Measured properties

According to lab measurements, IrO2 (at 600 nm, in the basal plane) has an extinction coefficient of 0.8.

In the laboratory, Ag (film, at 2500 nm, indicative, varies with preparation) shows an extinction coefficient of 18.